Measurements on SiO2 (amorphous, 300 K) yield a thermal conductivity of 1.34 W/(m K).

By experiment, one obtains for ZrN (typical recommended value, 373 K) a thermal conductivity of 22 W/(m K).

By experiment, one obtains for Al2O3 (ceramic, 99.9% pure, sintered, 293 K) a thermal conductivity of 31 W/(m K).

Measurements on B (100 K) yield a thermal conductivity of 211 W/(m K).

By experiment, one obtains for Ta a thermal conductivity of 53.5 W/(m K).

By experiment, one obtains for Ta (293 K) a thermal conductivity of 54.5 W/(m K).

By experiment, one obtains for SiO2 (amorphous, fused silica, 873.2 K) a thermal conductivity of 2.4 W/(m K).

Measurements on Fe2O3 (473 K) yield a thermal conductivity of 8 W/(m K).